## W (298 K)
Measured results
thermal conductivity: 174.4 W/(m K)

## Ni (673 K)
Measured results
thermal conductivity: 59 W/(m K)